Measured properties

Measurements on Ge (Fd-3m, diamond, shallow donor, for Bi) yield a defect level below the conduction band of 0.013 eV. By experiment, one obtains for Si (acceptor, -/0, supposedly substitutional, for Ag) a defect level below the conduction band of 0.54 eV. Measurements on Ge (donor, second of two levels, for Te) yield a defect level below the conduction band of 0.3 eV. By experiment, one obtains for GaAs (acceptor, Cr d4/d3 level, optical threshold, semi-insulating sample, for Cr, 77 K) a defect level below the conduction band of 0.75 eV. By experiment, one obtains for GaP (donor, for S) a defect level below the conduction band of 0.104 eV. By experiment, one obtains for CaF2 (divalent rare-earth ion, photoionization threshold, for Ce, 300 K) a defect level below the conduction band of 1.6 eV. Measurements on Si (anneals out at 150 C, for Ni) yield a defect level below the conduction band of 0.14 eV. Measurements on SiC (P63mc, 4H, donor, for Ti) yield a defect level below the conduction band of 0.17 eV. Measurements on SiC (P63mc, 1.5e+18 carriers per cm³, 6H, donor, compensated n-type, for N) yield a defect level below the conduction band of 0.07 eV. Measurements on SiC (P63mc, 4H, acceptor, (0/-) charge transition, 51Cr implanted, for Cr) yield a defect level below the conduction band of 0.74 eV. Measurements on C (diamond, deep donor, substitutional, optical ionization energy, includes lattice relaxation, for N, 77 K) yield a defect level below the conduction band of 2.2 eV. By experiment, one obtains for Ge (acceptor, second of three acceptor levels, for Au) a defect level below the conduction band of 0.2 eV. Measurements on Si (single acceptor, substitutional, for Ni) yield a defect level below the conduction band of 0.45 eV. By experiment, one obtains for Ge (double acceptor, A2- state, for Mn) a defect level below the conduction band of 0.37 eV. Measurements on CdTe (after neutron or electron irradiation, for complex including Cd vacancy) yield a defect level below the conduction band of 0.06 eV. By experiment, one obtains for Ge (acceptor, approximate, grown-in dislocations, for dislocation) a defect level below the conduction band of 0.15 eV.